Values from experiment

In the laboratory, Ca4Al2O6(SO4)(H2O)12 (at 589 nm, AFm monosulfate, trigonal, in the basal plane) shows a refractive index of 1.504.
According to lab measurements, VOSO4(H2O)5 (at 589 nm, minasragrite, greatest principal value) has a refractive index of 1.545.
In the laboratory, CsH2AsO4 (at 532 nm, in the basal plane, 293 K) shows a refractive index of 1.57.
In the laboratory, ZrSiO4 (at 589 nm, zircon, high zircon, greatest principal value) shows a refractive index of 2.01.
According to lab measurements, BaF2 (at 310 nm) has a refractive index of 1.49.
According to lab measurements, NbSi2 (P6222, at 206.6 nm, C40, in the basal plane) has a refractive index of 1.4.
In the laboratory, KH2PO4 (at 633 nm, tetragonal -42m, along c) shows a refractive index of 1.4669.
In the laboratory, TlGaSe2 (at 633 nm, along [001]) shows a refractive index of 2.9.
According to lab measurements, Na0.6Ca0.4Al1.4Si2.6O8 (at 589 nm, low-temperature plagioclase (andesine), middle principal value) has a refractive index of 1.553.
In the laboratory, CsSm(SO4)2(H2O)4 (P21/c, at 435 nm, middle principal value) shows a refractive index of 1.55.
According to lab measurements, Al (film, at 600 nm, thick annealed film) has a refractive index of 0.97.
According to lab measurements, TiN0.2C0.8 (at 600 nm) has a refractive index of 2.55.
In the laboratory, BeAl2O4 (at 589 nm, chrysoberyl, synthetic alexandrite, Cr-doped, least principal value) shows a refractive index of 1.742.
According to lab measurements, AlP (at the band-gap energy) has a refractive index of 2.97.
In the laboratory, NaNH4SO4(H2O)2 (at 632.8 nm, lecontite, phase I, along a, 296 K) shows a refractive index of 1.4534.
According to lab measurements, CuCl (F-43m, film, at 589.3 nm, zincblende, transparent polycrystalline cubic film, 300 K) has a refractive index of 1.973.
According to lab measurements, KH2PO4 (approximate, visible, in the basal plane) has a refractive index of 1.51.
In the laboratory, Au (at 590 nm, electropolished) shows a refractive index of 0.18.